## FeO (cubic wustite, isothermal, nonstoichiometric Fe_xO with x = 0.90-0.98, fitted with bulk modulus 149 GPa, 298 K)
Lab-measured results
pressure derivative of the bulk modulus: 3.5

## Al2O3 (R-3c, corundum, 298 K)
Lab-measured results
pressure derivative of the bulk modulus: 4.3

## Co
Lab-measured results
pressure derivative of the bulk modulus: 4.26

## NaF (298 K)
Lab-measured results
pressure derivative of the bulk modulus: 5.7

## MgO (Fm-3m, polycrystal, periclase, adiabatic modulus, 298 K)
Lab-measured results
pressure derivative of the bulk modulus: 4.58

## Pt (isothermal, reduced from shock-wave data, 300 K)
Lab-measured results
pressure derivative of the bulk modulus: 5.12

## P (powder, orthorhombic)
Lab-measured results
pressure derivative of the bulk modulus: 4.5

## LiCl
Lab-measured results
pressure derivative of the bulk modulus: 3.4

## MgSiO3 (perovskite, adiabatic modulus, at about the Debye temperature)
Lab-measured results
pressure derivative of the bulk modulus: 3.9

## C (Fd-3m, diamond, Rydberg-Vinet fit, updated ruby pressure scale, 300 K)
Lab-measured results
pressure derivative of the bulk modulus: 3.66

## Fe (P63/mmc, ϵ (hcp), equation-of-state fit extrapolated to zero pressure, where hcp phase is unstable)
Lab-measured results
pressure derivative of the bulk modulus: 5.3

## AgGaS2
Lab-measured results
pressure derivative of the bulk modulus: 6

## BaF2 (298 K)
Lab-measured results
pressure derivative of the bulk modulus: 5.053

## NH3(H2O) (ammonia monohydrate I)
Lab-measured results
pressure derivative of the bulk modulus: 4.2

## Mg2SiO4 (polycrystal, β, data to 3 GPa)
Lab-measured results
pressure derivative of the bulk modulus: 4.8

## Mg1.76Fe0.24SiO4 (Fd-3m, ringwoodite, hydrous with 1.00 wt% H2O)
Lab-measured results
pressure derivative of the bulk modulus: 6.2